formula, source, density [g/cm³]
"TiO2 (P42/mnm, rutile)", experimental, 4.3
Ag (initial density of shock-wave sample), experimental, 10
Co(NH3)4Cl3, experimental, 1.9
"InSb (F-43m, sphalerite)", experimental, 5.8
"CsGaSnS4 (α, orthorhombic, calculated from X-ray cell)", experimental, 3.7
Os2B5, experimental, 15
"CoAs2 (safflorite, 299 K)", experimental, 7.5
"SiO2 (amorphous, fused silica, fibre, 298 K)", experimental, 2.2